Experimental results

Task: give the experimental result for Nd0.7Sr0.3MnO3.
Answer: Curie temperature 250 K

Q: What Curie temperature has been measured for Ni50Mn27.5Ga22.5?
A: 371 K.

Q: What Curie temperature has been measured for Y(Co0.85Al0.15)2 (Fd-3m, C15 Laves (MgCu2 type))?
A: 26 K.

Q: What Curie temperature has been measured for Ba2FeMoO6 (ferrimagnetic, approximate)?
A: 355 K.

Task: give the experimental result for Fe.
Answer: Curie temperature 1032 K

Task: give the experimental result for La0.67Ba0.22Sr0.11Mn0.8Fe0.2O3 (Pnma, orthorhombic perovskite).
Answer: Curie temperature 130 K

Task: give the experimental result for HoMo6S8 (reentrant loss of superconductivity, hysteretic).
Answer: Curie temperature 0.6 K

Q: What Curie temperature has been measured for Gd (from scaling fit to critical-region magnetisation data)?
A: 292.05 K.

Task: give the experimental result for Y3Fe4.75Ga0.25O12 (Ia-3d, garnet).
Answer: Curie temperature 519 K

Q: What Curie temperature has been measured for Lu2Fe14B?
A: 543 K.

Task: give the experimental result for Er3Cr0.25Fe4.75O12.
Answer: Curie temperature 520 K

Task: give the experimental result for (Cr0.975Mn0.025)2GeC.
Answer: Curie temperature 43 K